Laboratory data

Experiment gives Pr (hexagonal, 298 K) an elastic constant C44 of 13.6 GPa.

Experiments find that Be (P63/mmc, hcp α, 99.1% pure, 298 K) has an elastic constant C44 of 154.9 GPa.

Experiment gives Cu (fcc, 298 K) an elastic constant C44 of 75.3 GPa.

Experiments find that Ni3Al (γ') has an elastic constant C44 of 120 GPa.

Experiment gives C (Fd-3m, diamond, isotopically pure 12C (13C fraction 0.0)) an elastic constant C44 of 578.3 GPa.

Experiment gives Zr (P63/mmc, α (hcp), adiabatic, 298 K) an elastic constant C44 of 32.14 GPa.

Experiments find that ZnTe (cubic) has an elastic constant C44 of 31.2 GPa.

Experiments find that BaSO4 (barite, 298 K) has an elastic constant C44 of 11.9 GPa.

Experiment gives Fe1.96Mg0.66Mn0.33Ca0.09Al1.96Si3O12 (garnet, 298 K) an elastic constant C44 of 94.9 GPa.

Experiment gives Cu2O an elastic constant C44 of 12.1 GPa.

Experiment gives CuZn (beta-brass, 298 K) an elastic constant C44 of 82.2 GPa.

Experiments find that Bi12GeO20 has an elastic constant C44 of 26.9 GPa.

Experiments find that Ta (300 K) has an elastic constant C44 of 82 GPa.

Experiments find that AgCl (Fm-3m, NaCl type, 300 K) has an elastic constant C44 of 6.24 GPa.

Experiment gives Au (cubic, adiabatic, 298 K) an elastic constant C44 of 42 GPa.

Experiment gives Ba2NaNb5O15 an elastic constant C44 of 65 GPa.

Experiments find that CsBr (293 K) has an elastic constant C44 of 7.5 GPa.

Experiment gives Al2SiO5 (sillimanite) an elastic constant C44 of 122.4 GPa.

Experiments find that GeO2 (P42/mnm, rutile structure, 298 K) has an elastic constant C44 of 161.5 GPa.

Experiment gives Au an elastic constant C44 of 42.2 GPa.

Experiment gives Mg2SiO4 (forsterite (olivine)) an elastic constant C44 of 67.2 GPa.

Experiments find that BaTiO3 (perovskite, ferroelectric, constant electric field, 298 K) has an elastic constant C44 of 56.2 GPa.

Experiment gives Si3N4 (β, single-crystal grains in sintered ceramic) an elastic constant C44 of 120 GPa.

Experiment gives Li2SO4(H2O) (293 K) an elastic constant C44 of 14 GPa.

Experiments find that Ga0.1Al0.9PO4 has an elastic constant C44 of 34.38 GPa.

Experiments find that Fe3O4 (Fd-3m, magnetite, spinel, 298 K) has an elastic constant C44 of 98.7 GPa.

Experiments find that Li (Im-3m, bcc, 298 K) has an elastic constant C44 of 8.78 GPa.

Experiments find that H2O (hexagonal ice, 257 K) has an elastic constant C44 of 3.2 GPa.

Experiments find that Zr has an elastic constant C44 of 33.4 GPa.

Experiments find that Ta (Im-3m, bcc) has an elastic constant C44 of 87.36 GPa.

Experiments find that H2O (P63/mmc, ice Ih, adiabatic, 257 K) has an elastic constant C44 of 3.01 GPa.

Experiments find that Pd (140 K) has an elastic constant C44 of 70.11 GPa.